Reported measurements

In the laboratory, YI3 (298 K) shows a formation enthalpy of -147.7 kcal/mol.
According to lab measurements, TmAs (Fm-3m, NaCl structure) has a formation enthalpy of -72.8 kcal/mol.
According to lab measurements, UAl2 (298 K) has a formation enthalpy of -23.6 kcal/mol.
In the laboratory, AgI (stable final state of precipitate) shows a formation enthalpy of -14.2 kcal/mol.
According to lab measurements, PuOCl (298 K) has a formation enthalpy of -222.7 kcal/mol.
According to lab measurements, GdPb3 (Pm-3m, AuCu3 type, 298 K) has a formation enthalpy of -42.88 kcal/mol.
According to lab measurements, Ti3O5 (298 K) has a formation enthalpy of -584 kcal/mol.
In the laboratory, GaAs (298 K) shows a formation enthalpy of -17 kcal/mol.
According to lab measurements, NiAl (298 K) has a formation enthalpy of -28.1 kcal/mol.
In the laboratory, Co(OH)2 (298 K) shows a formation enthalpy of -129.4 kcal/mol.
According to lab measurements, GdH2 has a formation enthalpy of -46.9 kcal/mol.
In the laboratory, Mn(OH)3 (amorphous, 298 K) shows a formation enthalpy of -212.2 kcal/mol.
According to lab measurements, LaP (Fm-3m, NaCl type) has a formation enthalpy of -72.2 kcal/mol.
According to lab measurements, KH2PO4 (relative to white phosphorus, 298 K) has a formation enthalpy of -362.7 kcal/mol.
According to lab measurements, FeSe (crystalline) has a formation enthalpy of -16 kcal/mol.
According to lab measurements, ThAl3 (298 K) has a formation enthalpy of -26.7 kcal/mol.
According to lab measurements, CaF2 (298 K) has a formation enthalpy of -293.1 kcal/mol.
In the laboratory, ZnSO4 shows a formation enthalpy of -230.3 kcal/mol.
In the laboratory, Mn3O4 (298 K) shows a formation enthalpy of -325 kcal/mol.
In the laboratory, La2O3 (298 K) shows a formation enthalpy of -428.6 kcal/mol.
According to lab measurements, PbS2O3 (298 K) has a formation enthalpy of -150.1 kcal/mol.
In the laboratory, ThO2 (298 K) shows a formation enthalpy of -292.6 kcal/mol.
According to lab measurements, AlN (298 K) has a formation enthalpy of -75 kcal/mol.
According to lab measurements, ZrO2 (monoclinic, 298 K) has a formation enthalpy of -262.3 kcal/mol.